Reported measurements

[lab-measured] Sn: melting point = 230 °C
[lab-measured] Na2SO4(H2O)10 (melts in its own water of crystallisation): melting point = 32 °C